Task: give the experimental result for CsIO3 (perovskite, cubic or pseudocubic cell).
Answer: unit cell a = 4.67 Å

Q: What unit cell has been measured for InAs (F-43m, zincblende, ambient conditions)?
A: a = 6.058 Å.

Q: What unit cell has been measured for BaFe2As2 (orthorhombic, 5 K)?
A: a = 5.62 Å, b = 5.57 Å, c = 12.94 Å.

Task: give the experimental result for SiC (P63mc, 4H, 300 K).
Answer: unit cell a = 3.073 Å, c = 10.053 Å

Q: What unit cell has been measured for Al3Ni2 (δ, hP5)?
A: a = 4.04 Å.

Q: What unit cell has been measured for MgTe (P63mc, wurtzite)?
A: a = 4.53 Å, c = 7.35 Å.

Q: What unit cell has been measured for URu2Si2 (I4/mmm, ThCr2Si2 type, 294 K)?
A: a = 4.128 Å, c = 9.592 Å.

Task: give the experimental result for ZnTeO3 (orthorhombic).
Answer: unit cell a = 7.36 Å, b = 6.38 Å, c = 12.32 Å

Task: give the experimental result for Ge (cubic).
Answer: unit cell a = 5.646 Å

Task: give the experimental result for Cu3Ti (β, orthorhombic, larger cell of two listed, doubled axis).
Answer: unit cell a = 5.17 Å, b = 4.351 Å, c = 4.527 Å

Task: give the experimental result for YBa2Cu2.94Ga0.06O6.933 (orthorhombic 1-2-3).
Answer: unit cell a = 3.848 Å, b = 3.874 Å, c = 11.689 Å

Q: What unit cell has been measured for Ca0.89Gd0.11Bi4Ti4O15 (ceramic, orthorhombic A21am, 0.2 wt% MnCO3 added, 298 K)?
A: a = 5.426 Å, b = 5.409 Å, c = 40.74 Å.

Q: What unit cell has been measured for Cu0.5Zn0.5MgTiO4 (Fd-3m, powder, spinel)?
A: a = 8.446 Å.

Q: What unit cell has been measured for Zr0.95Ce0.05O2 (monoclinic, hydrothermally treated at 1400 C)?
A: a = 5.169 Å, b = 5.223 Å, c = 5.336 Å.

Task: give the experimental result for MnS (P63mc, wurtzite, 298 K).
Answer: unit cell a = 3.986 Å, c = 6.465 Å

Q: What unit cell has been measured for KCa2AlSi7O17(OH)2(H2O)3 (hydrodelhayelite)?
A: a = 6.648 Å, b = 23.846 Å, c = 7.073 Å.

Q: What unit cell has been measured for Zn1.4Cd0.6SnO4 (Fd-3m, spinel)?
A: a = 8.82 Å.

Task: give the experimental result for Nb2.95Ge (Pm-3n, film, A15, CVD film).
Answer: unit cell a = 5.155 Å

Task: give the experimental result for Rb6(TeO5)(TeO4).
Answer: unit cell a = 12.075 Å, b = 12.663 Å, c = 11.053 Å

Q: What unit cell has been measured for CeIr3B2 (ErIr3B2 type)?
A: a = 5.502 Å, b = 9.526 Å, c = 3.09 Å.

Task: give the experimental result for NiSi2 (Fm-3m, cubic).
Answer: unit cell a = 5.416 Å

Task: give the experimental result for Sb7S8Br2(AlCl4)3 (orthorhombic, 100 K).
Answer: unit cell a = 11.989 Å, b = 16.896 Å, c = 17.378 Å

Q: What unit cell has been measured for TiTe2 (P-3m1, CdI2 type)?
A: a = 3.76 Å, c = 6.52 Å.

Q: What unit cell has been measured for K1.6Li0.3Al10.7O17 (β''-alumina)?
A: a = 5.6 Å, c = 34.126 Å.

Q: What unit cell has been measured for YbS?
A: a = 5.677 Å.

Task: give the experimental result for Sb (R-3m, arsenic structure, 299 K).
Answer: unit cell a = 4.31 Å, c = 11.279 Å

Task: give the experimental result for Cu0.9559Ge0.0441 (fcc).
Answer: unit cell a = 3.629 Å

Q: What unit cell has been measured for AlY (Pm-3m, CsCl type, 298 K)?
A: a = 3.754 Å.

Task: give the experimental result for Na0.33TiS2 (powder).
Answer: unit cell a = 3.406 Å, c = 38.2 Å

Q: What unit cell has been measured for Ca2P2O7(H2O)4?
A: a = 6.01 Å, b = 25 Å, c = 6.86 Å.

Task: give the experimental result for Fe2CdO4 (Fd-3m, spinel structure).
Answer: unit cell a = 8.68 Å

Q: What unit cell has been measured for SnCl4 (SnBr4 type, monoclinic, 234 K)?
A: a = 9.85 Å, b = 6.75 Å, c = 9.98 Å.